{"formula": "Ca (from specific heat at very low temperatures, calorimetric)", "source": "measured", "Debye temperature [K]": 229}
{"formula": "Tb (low-temperature limit (0 K))", "source": "measured", "Debye temperature [K]": 177}
{"formula": "Cd (fit to specific heat at temperatures near the Debye temperature, calorimetric)", "source": "measured", "Debye temperature [K]": 165}
{"formula": "Cr", "source": "measured", "Debye temperature [K]": 430}
{"formula": "Ge (from liquid-helium-range heat capacity, calorimetric)", "source": "measured", "Debye temperature [K]": 370}
{"formula": "I (effective value at T near half the Debye temperature, calorimetric)", "source": "measured", "Debye temperature [K]": 105}
{"formula": "La2Se3 (I-43d, Th3P4 type, from heat capacity at 70 K, calorimetric, 70 K)", "source": "measured", "Debye temperature [K]": 240}
{"formula": "SnTe (elastic)", "source": "measured", "Debye temperature [K]": 184}
{"formula": "Ca (from specific heat near T = half the Debye temperature, calorimetric)", "source": "measured", "Debye temperature [K]": 230}
{"formula": "GaSb (ZnS type)", "source": "measured", "Debye temperature [K]": 270}
{"formula": "Nb35Ta35Ti15Zr15 (Im-3m, calorimetric)", "source": "measured", "Debye temperature [K]": 191}
{"formula": "Al (from Bloch-Gruneisen description of resistivity, resistivity)", "source": "measured", "Debye temperature [K]": 395}
{"formula": "Ce (β (double hcp), elastic, 0 K)", "source": "measured", "Debye temperature [K]": 139}
{"formula": "As (rhombohedral)", "source": "measured", "Debye temperature [K]": 291}
{"formula": "PbTe (powder, from fit of thermal expansion V(T), diffraction)", "source": "measured", "Debye temperature [K]": 135}
{"formula": "Li (calorimetric)", "source": "measured", "Debye temperature [K]": 400}